formula	refractive index (lab-measured)
Ca3Al2(SiO4)3 (at 589 nm, grossularite garnet, natural gem mineral)	1.735
Sb2O3 (at 589 nm, 6-coordinate polymorph)	2.29
LiAlSi4O10 (at 589 nm, petalite, colourless gem stone, middle principal value)	1.5122
Na3Al16(SO4)2(PO4)10(OH)17(H2O)20 (at 589 nm, peisleyite, single value)	1.51
NaAl11O17 (P63/mmc, at 589 nm, β-alumina, Na2O-rich, 6.2-6.8% Na2O, in the basal plane)	1.676
Mg2Si2O6 (P21/c, at 589 nm, clinoenstatite, greatest principal value)	1.66
CaCO3 (R-3c, at 589 nm, calcite, mean of the principal indices)	1.601
Mg7Si8O22(OH)2 (Pnma, at 589 nm, anthophyllite, greatest principal value)	1.613
PbS (rock salt)	4
Na0.227Ca0.763K0.01Al1.763Si2.237O8 (at 589 nm, bytownite, natural, least principal value)	1.5657
Li2B4O7 (at 184.887 nm, along c, 298 K)	1.6991
FeAl2(PO4)2(OH)2(H2O)7 (P-1, at 589 nm, vauxite, middle principal value)	1.555
Zn3(AsO3)2 (at 589 nm, reinerite, least principal value)	1.74
BeCl2(H2O)4 (at 589 nm, middle principal value)	1.513
Ho2O3 (film, at 550 nm)	2
SrCO3 (at 671 nm, strontianite, least principal value)	1.514
Al23O27N5 (at 3 GHz, 295 K)	3.046
YPO4 (at 589 nm, xenotime, least principal value)	1.721
Pb5(PO4)3Cl (at 589 nm, apatite, along c)	2.048
TiO2 (P42/mnm, at 550 nm, rutile)	2.75
GeSe4 (amorphous, at 11000 nm)	2.4002
La2O3 (at 2000 nm)	1.89
BaTiSi3O9 (at 589 nm, benitoite, least principal value)	1.757
KBr (at 486.1 nm, cubic)	1.5718